Laboratory data

Measurements on NbSe2 (2H) yield a superconducting temperature of 7.1 K.
Measurements on CeCu2Si2 yield a superconducting temperature of 0.6 K.
Measurements on Zr (natural isotopic composition) yield a superconducting temperature of 0.546 K.
By experiment, one obtains for Ba2ErCu3O7 a superconducting temperature of 90 K.
Measurements on CaSi2 (I41/amd, α-ThSi2 type) yield a superconducting temperature of 1.58 K.
Measurements on YBa2Cu3O7 (orthorhombic layered perovskite, oxygen content 7-x) yield a superconducting temperature of 90 K.
Measurements on Y0.8Al0.2Ba2Cu3O7 yield a superconducting temperature of 80 K.
Measurements on TlBa2CaCu2O6.5 (nominal composition) yield a superconducting temperature of 90 K.
By experiment, one obtains for Nb3Sn0.81Ge0.19 (Pm-3n, Cr3Si type) a superconducting temperature of 14.3 K.
Measurements on Ba(Fe0.925Co0.075)2As2 (film, epitaxial film, highest Tc versus Co content) yield a superconducting temperature of 25.5 K.
By experiment, one obtains for Nb0.67Zr0.33 a superconducting temperature of 11 K.
Measurements on HgBa2CuO4 (film, Hg-1201, onset, c-axis oriented, in-situ grown film on SrTiO3) yield a superconducting temperature of 75 K.
By experiment, one obtains for Cd a superconducting temperature of 0.54 K.
Measurements on Sr2CuO2(CO3)0.85(BO3)0.15 (powder, approximate, after treatment at 1100 C and 3 GPa, measured at ambient pressure) yield a superconducting temperature of 35 K.
Measurements on Bi2Sr2CaCu2O8 (Bi-2212, approximate; oxygen content not exactly 8) yield a superconducting temperature of 90 K.
By experiment, one obtains for Nd1.85Ce0.15CuO4 (heat-treated in reducing atmosphere, approximate value) a superconducting temperature of 27 K.